Values from experiment

According to lab measurements, NaCdIn2(PO4)3 (monoclinic) has a unit cell of c = 6.575 Å.
In the laboratory, Rb2GaF5 (Rb2CrF5 type) shows a unit cell of b = 5.77 Å, c = 11.96 Å.
In the laboratory, KSnF3(H2O)0.5 (I4/m) shows a unit cell of a = 13.33 Å, c = 4.43 Å.
In the laboratory, MgSeO3(H2O)6 (Mg(H2O)6SO3 type) shows a unit cell of a = 8.96 Å, c = 8.91 Å.
In the laboratory, Mg2Ge (Fm-3m, CaF2 type) shows a unit cell of a = 6.356 Å.
According to lab measurements, K2In2Sb3 (monoclinic) has a unit cell of a = 15.254 Å.
In the laboratory, Na2AmO3 (powder, Li2SnO3 type, monoclinic) shows a unit cell of a = 5.92 Å, b = 10.26 Å, c = 11.23 Å.
In the laboratory, NaAlSi3O8 (plagioclase (albite), natural, triclinic) shows a unit cell of a = 8.144 Å, b = 12.787 Å, c = 7.16 Å.
According to lab measurements, HAl11O17 (P63/mmc, β-alumina, ion-exchanged from Na β-alumina with about 25% excess soda) has a unit cell of a = 5.602 Å, c = 22.677 Å.
In the laboratory, LaRu4Sb12 (Im-3, filled skutterudite, high-pressure synthesis) shows a unit cell of a = 9.278 Å.
In the laboratory, In0.5Al0.5P (zincblende) shows a unit cell of a = 5.653 Å.
According to lab measurements, PrB5O9 (I41/acd, α) has a unit cell of a = 8.391 Å, c = 34.054 Å.
In the laboratory, CuMnCrO4 (Fd-3m, spinel) shows a unit cell of a = 8.32 Å.
According to lab measurements, (NH4)4Sn2S6(H2O)3 (tetragonal, 100 K) has a unit cell of a = 8.563 Å, c = 22.77 Å.
In the laboratory, CuEr3.33Pb1.5Se7 (monoclinic) shows a unit cell of a = 13.502 Å, b = 4.069 Å, c = 12.543 Å.
In the laboratory, ZnFe2O4 (Fd-3m, normal spinel, 298 K) shows a unit cell of a = 8.44 Å.